Al (film, Al 2p, metallic Al within sputtered AlN layer, for Al) by measurement -> core-level binding energy 72.4 eV